Measured properties

Measurements on HoB66 (cubic) yield a unit cell of a = 23.38 Å.
Measurements on AgPb3MnSb5S12 (uchucchacuaite, orthorhombic) yield a unit cell of b = 19.46 Å.
By experiment, one obtains for Sc2S3 (tetragonal) a unit cell of a = 10.37 Å, c = 31.11 Å.
Measurements on ErH3 (hexagonal) yield a unit cell of a = 3.62 Å, c = 6.53 Å.
Measurements on MgO (face-centred cubic) yield a unit cell of a = 4.21 Å.
Measurements on KFeS2 yield a unit cell of a = 7.08 Å, b = 11.3 Å, c = 5.39 Å.
Measurements on Ba(Na0.25Ta0.75)O3 (Pm-3m, perovskite) yield a unit cell of a = 4.14 Å.
By experiment, one obtains for CaWO4 (scheelite) a unit cell of a = 5.25 Å, c = 11.4 Å.
Measurements on Ag2HgI4 (F-43m, α) yield a unit cell of a = 6.38 Å.
By experiment, one obtains for Ce0.9Gd0.1Mn0.05O2 (Fm-3m, fluorite, oxygen-deficient, O2-delta) a unit cell of a = 5.39 Å.
By experiment, one obtains for CsSnCl3 (monoclinic) a unit cell of a = 16.1 Å, b = 7.42 Å, c = 5.75 Å.
Measurements on Ca9.4(SiO4)3(SO4)3Cl0.8 (chlorellestadite, hexagonal, CaCl2-deficient, along c) yield a unit cell of c = 6.89 Å.
Measurements on ScFeB4 (YCrB4 type) yield a unit cell of a = 5.88 Å, b = 11.32 Å, c = 3.34 Å.
Measurements on Li4Hf(S2O7)4 yield a unit cell of a = 18.25 Å, b = 7.42 Å, c = 16.65 Å.
By experiment, one obtains for AgZn2GaSe4 (tetragonal) a unit cell of a = 5.72 Å, c = 11.34 Å.
By experiment, one obtains for Pb2Cu5((UO2)2(SeO3)6(OH)6)(H2O)2 (demesmaekerite) a unit cell of a = 11.97 Å, b = 10.06 Å, c = 5.63 Å.